Measured properties

In the laboratory, Sm0.4Y2.6Fe3.7Ga1.3O12 (film, ferrimagnetic garnet, listed as Neel temperature) shows a Curie temperature of 114 °C.

In the laboratory, (MnO)0.253(ZnO)0.221(Fe2O3)0.526 (ceramic, hot-pressed) shows a Curie temperature of 130 °C.